As measured, Fe0.51Ni0.49 (nominal 50% Ni by weight) is found to have a resistivity of 45 μΩ cm.
As measured, Cu (printed as conductivity, 293 K) is found to have a resistivity of 1.69 μΩ cm.
As measured, Cu0.925Au0.075 (alloy, composition converted from wt%, 300 K) is found to have a resistivity of 5.32 μΩ cm.
Am (293 K) was studied experimentally, and its resistivity equals 68.03 μΩ cm.
As measured, Ru (polycrystal, 78.2 K) is found to have a resistivity of 1.34 μΩ cm.
As measured, TaN (1753 K) is found to have a resistivity of 103.7 μΩ cm.
Ta (ideal resistivity, 77 K) was studied experimentally, and its resistivity equals 2.34 μΩ cm.
Ti0.1Zr0.4Nb0.5 (normal state, cold-worked and annealed at 700 C, 293 K) was studied experimentally, and its resistivity equals 53 μΩ cm.
Cu (polycrystal, electrical grade, soft-annealed untinned wire, 293 K) was studied experimentally, and its resistivity equals 1.754 μΩ cm.
Cu (given as conductivity, 298 K) was studied experimentally, and its resistivity equals 1.7 μΩ cm.
As measured, Pt0.826Rh0.174 (nominal Pt-10 wt% Rh) is found to have a resistivity of 18.5 μΩ cm.
K (Im-3m, bcc, limit for highest purity, annealed, 273 K) was studied experimentally, and its resistivity equals 6.3 μΩ cm.
As measured, Be (273 K) is found to have a resistivity of 3 μΩ cm.
As measured, W (293 K) is found to have a resistivity of 5.25 μΩ cm.
As measured, Mo (bcc) is found to have a resistivity of 4.77 μΩ cm.
Cu2GeTe3 (conductivity, metallic compound, 298 K) was studied experimentally, and its resistivity equals 714.3 μΩ cm.